Measured properties

Cu3(AsO4)2 (lammerite) was studied experimentally, and its density equals 5.18 g/cm³.
As measured, PbCuAsS3 (Pmmn, seligmanite, calculated from unit cell) is found to have a density of 5.43 g/cm³.
SiO2 (amorphous, vitreous, 300 K) was studied experimentally, and its density equals 2.2 g/cm³.
As measured, Al2SiO5 (P-1, kyanite) is found to have a density of 3.665 g/cm³.
As measured, AlF(OH)2 (P21/c, zharchikhite, X-ray density) is found to have a density of 2.82 g/cm³.
As measured, CuHgSCl (orthorhombic, from X-ray cell, 295 K) is found to have a density of 6.16 g/cm³.
As measured, Al2PO4(OH)3 (augelite, calculated from X-ray cell) is found to have a density of 2.706 g/cm³.
MnCr2O4 (cubic, 293 K) was studied experimentally, and its density equals 4.97 g/cm³.
PuNi4 (C2/m, PuNi4 type, monoclinic) was studied experimentally, and its density equals 11.3 g/cm³.
Be4Si2O7(OH)2 (bertrandite, from specific gravity) was studied experimentally, and its density equals 2.6 g/cm³.
As measured, Au (293 K) is found to have a density of 19.24 g/cm³.
As measured, CuSO4(H2O)3 (monoclinic) is found to have a density of 2.66 g/cm³.
CoPSe (Pa-3, pyrite type, high-pressure modification, 298 K) was studied experimentally, and its density equals 6.29 g/cm³.
As measured, Pb9Cu8Ag3Cl21(OH)16(H2O)1 (boleite) is found to have a density of 5.05 g/cm³.
InBr3 (298 K) was studied experimentally, and its density equals 4.74 g/cm³.
As measured, Sm3Fe26.7V2.3H4.8 (C2/m, powder) is found to have a density of 7.679 g/cm³.
Pd (from specific gravity) was studied experimentally, and its density equals 12 g/cm³.
As measured, Pb4SCl6 (orthorhombic, directly measured density) is found to have a density of 6.08 g/cm³.
Mg (polycrystal, hard drawn) was studied experimentally, and its density equals 1.74 g/cm³.
As measured, Yb (α, cubic, 293 K) is found to have a density of 6.977 g/cm³.
TiC (Fm-3m, NaCl type, theoretical density) was studied experimentally, and its density equals 4.938 g/cm³.
As measured, Pa (298 K) is found to have a density of 15.43 g/cm³.
As measured, FeBe2 is found to have a density of 4.632 g/cm³.
CaB2(SiO4)2 (danburite, specific gravity of natural mineral) was studied experimentally, and its density equals 3 g/cm³.
NaCl (400 K) was studied experimentally, and its density equals 2.1283 g/cm³.
ZrN (293 K) was studied experimentally, and its density equals 7.3 g/cm³.
Pr (α, dhcp, 293 K) was studied experimentally, and its density equals 6.77 g/cm³.
As measured, CoSe (P63/mmc, freboldite) is found to have a density of 7.56 g/cm³.
As measured, Rb4PdAu2Cl12 (cubic, from lattice constant) is found to have a density of 3.894 g/cm³.
As measured, BaSe (cubic, 298 K) is found to have a density of 5.02 g/cm³.
As measured, UO2 (uraninite, 298 K) is found to have a density of 10.97 g/cm³.
GeS3 (amorphous) was studied experimentally, and its density equals 2.5 g/cm³.